{"formula": "V (400 K)", "source": "experimental", "thermal conductivity [W/(m K)]": 31.3}
{"formula": "KI (cubic, 300 K)", "source": "experimental", "thermal conductivity [W/(m K)]": 2.1}
{"formula": "Pd (fcc)", "source": "experimental", "thermal conductivity [W/(m K)]": 75.36}
{"formula": "TiO2 (tetragonal, in the basal plane, 298 K)", "source": "experimental", "thermal conductivity [W/(m K)]": 8.4}